composition	second-harmonic coefficient (experimental) [pm/V]
BaB2O4 (β, d31)	0.04
PbTiO3 (at 1064 nm, tetragonal 4mm, d33)	7.5
KH2PO4 (at 1319 nm, d36, absolute value)	0.31
KH2PO4 (I-42d, tetragonal, d36)	0.39
LiB3O5 (d15)	0.71
KH2PO4 (at 1058.2 nm, d14)	0.49
Se (at 10600 nm, trigonal, d11)	79.6
LiIO3 (at 1084.5 nm, d31, relative to KDP d36)	-4.5
CdHg(SCN)4 (at 1060 nm, tetragonal, d31)	6.54
LiNbO3 (at 1064 nm, d22, congruent composition)	2.3
HgGa2S4 (at 1064 nm, d36, absolute value, relative to d36 of AgGaS2)	24.7
GaP (d123)	78
BiB3O6 (at 1079.5 nm, d23, magnitude; sign opposite to d22)	1.3
KNbO3 (at 1064 nm, d32, relative to quartz d11 = 0.3 pm/V)	12.8
HgGa2S4 (at 1064 nm, d36, absolute value, measured relative to d11 of SiO2)	24
LiKSO4 (at 694.3 nm, hexagonal, d33)	0.71